Measurements on Y2O3 (film, approximate, from metal work function minus barrier height) yield an electron affinity of 0.9 eV.
By experiment, one obtains for InSb an electron affinity of 4.7 eV.
By experiment, one obtains for TlI an electron affinity of 3 eV.
By experiment, one obtains for NaCl an electron affinity of 0.4 eV.
Measurements on ZnO (n-type, depends on adsorbed gases) yield an electron affinity of 4.3 eV.
By experiment, one obtains for C (Fd-3m, film, (111) face, diamond, O-terminated surface, highly P-doped, approximate) an electron affinity of 0 eV.
Measurements on C (diamond, oxygen-terminated surface) yield an electron affinity of 1.9 eV.
By experiment, one obtains for GaAs an electron affinity of 4.1 eV.
By experiment, one obtains for GaSb (revised for more recent band gap values) an electron affinity of 4 eV.
By experiment, one obtains for CdSnP2 (I-42d, chalcopyrite) an electron affinity of 4.4 eV.
Measurements on ZnO ((000-1) face, sputtered and annealed, extrapolated to time zero after annealing) yield an electron affinity of 4.5 eV.
By experiment, one obtains for HfO2 an electron affinity of 2.5 eV.
Measurements on Se yield an electron affinity of 3.7 eV.
By experiment, one obtains for GaN an electron affinity of 3.4 eV.
By experiment, one obtains for Na2KSb (film, approximate, without Cs treatment) an electron affinity of 1 eV.
Measurements on RbI yield an electron affinity of 1.2 eV.